Some typical values of the gap are 0.65 eV for PdSSe and 2.32 eV for KGaGeSe₄.